Measured properties

Measurements on NaCl (isotropic, derived from measured elastic moduli, 750 K) yield a Poisson's ratio of 0.27.
Measurements on Y3Al5O12 (garnet, laser rod material) yield a Poisson's ratio of 0.25.
Measurements on Sn (polycrystal, tetragonal, derived from measured elastic moduli) yield a Poisson's ratio of 0.33.
Measurements on SiO2 (quartz, -S13/S11, stress along a, strain along c, along a, 298 K) yield a Poisson's ratio of 0.1.